Experimental results

Sb (specific gravity relative to water) by measurement -> density 6.68 g/cm³
AgLa3GeS7 (hexagonal) by measurement -> density 4.966 g/cm³
Rh (ccp, 293 K) by measurement -> density 12.41 g/cm³
Zn8P12N24S2 (cubic, X-ray density from lattice parameter) by measurement -> density 3.86 g/cm³
YAlO3 (orthorhombic perovskite, Nd-doped laser crystal) by measurement -> density 5.35 g/cm³
(NH4)2Pb(SO4)2 (rhombohedral, directly measured) by measurement -> density 3.67 g/cm³
K2Co(NCS)4(H2O)3 (P21212) by measurement -> density 1.8 g/cm³
AlPO4 (296 K) by measurement -> density 2.56 g/cm³
(UO2)SO4 by measurement -> density 5.24 g/cm³
Mo (293 K) by measurement -> density 10.2 g/cm³
Be (298 K) by measurement -> density 1.83 g/cm³
GeI4 by measurement -> density 4.416 g/cm³
ZnS (F-43m, sphalerite, from specific gravity, natural gem material) by measurement -> density 4.09 g/cm³
MnZn2(SiO4)(OH)2 (P21/c, hodgkinsonite, X-ray density) by measurement -> density 4.07 g/cm³
ZnAl2(PO4)2(OH)2(H2O)3 (kleemanite, X-ray density from cell) by measurement -> density 2.76 g/cm³
Nd (hexagonal, 273 K) by measurement -> density 6.9 g/cm³